Reported measurements

CoSi2 (film, electrons at Fermi level, 77 K) by measurement -> electron mean free path 32.5 nm
Au (film, polycrystalline film, 293 K) by measurement -> electron mean free path 36 nm
Cs (film, 90 K) by measurement -> electron mean free path 40 nm
Ag (film, non-annealed evaporated film, Fuchs-Sondheimer analysis with specularity p = 0) by measurement -> electron mean free path 42.8 nm
Ni0.8Fe0.2 (film, majority spin, spin-valve back layer, exponential decay length, 298 K) by measurement -> electron mean free path 4.6 nm
CoSi2 (film, hot electrons about 0.7 eV above Fermi level, 77 K) by measurement -> electron mean free path 35 nm
Ag (ohmic mean free path) by measurement -> electron mean free path 31 nm
Au (film, ballistic, hot electrons about 0.85 eV above Fermi level, not Fermi-level electrons, 298 K) by measurement -> electron mean free path 22.9 nm
CoSi2 (film, hot electrons about 0.7 eV above Fermi level, 300 K) by measurement -> electron mean free path 8 nm